[experimental] Fe (α, bcc, for Fe, 1067 to 1168 K): diffusion prefactor D0 = 121 cm²/s
[experimental] Ag (polycrystal, for Ga, 873 to 1213 K): diffusion prefactor D0 = 0.42 cm²/s
[experimental] Zr (Im-3m, β, bcc, lattice self-diffusion, for Zr): diffusion prefactor D0 = 8.5e-05 cm²/s
[experimental] Ni0.729Sb0.271 (polycrystal, β, for Ni, 873 to 1272 K): diffusion prefactor D0 = 0.00049 cm²/s